As measured, Na2HPO4(H2O)12 (at 535 nm, least principal value) is found to have a refractive index of 1.4348.
Hf (at 886 nm, in the basal plane) was studied experimentally, and its refractive index equals 3.61.
As measured, YOF (at 589 nm, tetragonal, least principal value) is found to have a refractive index of 1.682.
As measured, YVO4 (at 1079.5 nm, along c) is found to have a refractive index of 2.1651.